Measured properties

Fe (polycrystal, soft iron, 298 K) by measurement -> Young's modulus 211 GPa
Mo2C (cph (L'_3), along boule short axis, in the basal plane) by measurement -> Young's modulus 566.82 GPa
SiO2 (amorphous, vitreous silica) by measurement -> Young's modulus 72.9 GPa
Ag (Fm-3m, fcc, 293 K) by measurement -> Young's modulus 81 GPa
Fe (fibre or wire, along its axis) by measurement -> Young's modulus 220 GPa
Ag (Fm-3m, fcc) by measurement -> Young's modulus 82.7 GPa
Ni (isotropic aggregate, 293 K) by measurement -> Young's modulus 199 GPa
SiO2 (amorphous, drawn fibre, 10 um diameter, +/-20%) by measurement -> Young's modulus 85 GPa
Zn (angle as printed, along 0°) by measurement -> Young's modulus 34.89 GPa
Th by measurement -> Young's modulus 79.7 GPa
KCl (Fm-3m, sylvite, along [100]) by measurement -> Young's modulus 39.3 GPa
SiC (reinforcing fibre in composites) by measurement -> Young's modulus 481 GPa